compound	heat capacity (experimental) [J/(mol K)]
Zr0.942Y0.058O1.971 (ceramic, 3 mol% Y2O3, 298 K)	59.1
ZnO (P63mc, wurtzite, 298 K)	41.05
Ni (Fm-3m)	25.89
CuO (printed as molar C_V, 298 K)	42.2
Fe (polycrystal, ingot iron, 99.9+% Fe, 273 to 373 K)	25.2
Ce (fcc, 273 K)	28.8
Fe2O3 (298 K)	105
Y3Al5O12 (ceramic, garnet, 298 K)	358
Co (323 K)	25.45
S (orthorhombic, 298 K)	22.59
Nd0.07Y0.93Ca4O(BO3)3 (330 K)	346
Li (Im-3m, bcc, 300 K)	24.78